Experimental results

When AlN (ceramic) is measured, the transverse speed of sound is 6280 m/s.
When CaCO3 (R-3c, calcite, isotropic average, natural mineral) is measured, the transverse speed of sound is 3390 m/s.